Values from experiment

Q: What unit cell has been measured for CuBiMg (cubic fluorite-like)?
A: a = 6.26 Å.

Task: give the experimental result for Tl3InF6 (α, tetragonal).
Answer: unit cell a = 6.45 Å, c = 9.2 Å

Q: What unit cell has been measured for PbSe (cubic)?
A: a = 6.15 Å.

Q: What unit cell has been measured for La1.5Ca0.5Co0.97Cr0.03O4 (powder, nominal composition, excess oxygen, 10 K)?
A: c = 12.37 Å.